Measured properties

Tc (P63/mmc, polycrystal, hcp, 78 K) was studied experimentally, and its Young's modulus equals 328 GPa.

Fe (Im-3m, α (bcc), 93 K) was studied experimentally, and its Young's modulus equals 221.63 GPa.

As measured, Al (polycrystal, wire) is found to have a Young's modulus of 68.65 GPa.

NiFe2O4 was studied experimentally, and its Young's modulus equals 180 GPa.

LiYF4 (I41/a, scheelite, 300 K) was studied experimentally, and its Young's modulus equals 85 GPa.

Ag (polycrystal, drawn wire) was studied experimentally, and its Young's modulus equals 74.3 GPa.

As measured, Ti0.4Zr0.4Ta0.2 (polycrystal, β, solution-treated at 1173 K, 298 K) is found to have a Young's modulus of 75 GPa.

As measured, Nb (bcc, 293 K) is found to have a Young's modulus of 103 GPa.

As measured, Al (substrate) is found to have a Young's modulus of 77 GPa.

SiO2 (amorphous, fused silica, at 273 or 293 K) was studied experimentally, and its Young's modulus equals 70 GPa.

As measured, Fe (zone refined, 20 ppm C) is found to have a Young's modulus of 215 GPa.

As measured, Fe (α, bcc, 298 K) is found to have a Young's modulus of 207 GPa.

As measured, Mo (25 um fibre) is found to have a Young's modulus of 358 GPa.

As measured, Pt0.678Rh0.322 (20 wt% Rh) is found to have a Young's modulus of 215 GPa.

Si (constituent phase in melt-infiltrated SiC/SiC composite, 297 K) was studied experimentally, and its Young's modulus equals 166.3 GPa.

UO2 (ceramic, extrapolated to zero porosity, 298 K) was studied experimentally, and its Young's modulus equals 225 GPa.

Ag (polycrystal, 99.97% purity, 1073 K) was studied experimentally, and its Young's modulus equals 46 GPa.

As measured, Au (fcc, 99.99% purity) is found to have a Young's modulus of 80 GPa.

Rh (Fm-3m, fcc, sample of hardness 135 HB) was studied experimentally, and its Young's modulus equals 380 GPa.

Al (isotropic aggregate, 293 K) was studied experimentally, and its Young's modulus equals 70.3 GPa.

Si (film, undoped LPCVD polysilicon, deposited at 630 C, 0.2 um thick) was studied experimentally, and its Young's modulus equals 160 GPa.

Si3N4 (amorphous, film, PECVD deposited) was studied experimentally, and its Young's modulus equals 210 GPa.

As measured, Nb3Sn (Pm-3n, polycrystal, A15, polycrystalline average from measured single-crystal elastic constants, 298 K) is found to have a Young's modulus of 137 GPa.

As measured, Be (hexagonal close-packed) is found to have a Young's modulus of 298 GPa.

Ni (fcc, derived from single-crystal elastic constants, along [100]) was studied experimentally, and its Young's modulus equals 133 GPa.

As measured, Ti (P63/mmc, α, hcp, annealed) is found to have a Young's modulus of 116 GPa.

Pr (hexagonal) was studied experimentally, and its Young's modulus equals 37.3 GPa.

Al2O3 (ceramic, 99% alumina) was studied experimentally, and its Young's modulus equals 375 GPa.

Ni (Fm-3m, fcc) was studied experimentally, and its Young's modulus equals 193 GPa.

Si was studied experimentally, and its Young's modulus equals 157.89 GPa.

As measured, Ti (hcp) is found to have a Young's modulus of 117 GPa.

Sn (298 K) was studied experimentally, and its Young's modulus equals 44.3 GPa.